Experimental results

As measured, CeO2 (constant value given for the temperature range, 273 to 373 K) is found to have a heat capacity of 15.1 cal/(mol K).
MnS (293 K) was studied experimentally, and its heat capacity equals 11.94 cal/(mol K).
As measured, AlCl3(H2O)6 (mean over range, 288 to 327 K) is found to have a heat capacity of 76 cal/(mol K).
MgCd3 (298 K) was studied experimentally, and its heat capacity equals 28.24 cal/(mol K).
As measured, ZnS is found to have a heat capacity of 11 cal/(mol K).
As measured, Hf (hcp, 298.15 K) is found to have a heat capacity of 6.15 cal/(mol K).
As measured, Nb (298.15 K) is found to have a heat capacity of 5.85 cal/(mol K).
AlCl3(NH3)6 (298 K) was studied experimentally, and its heat capacity equals 94 cal/(mol K).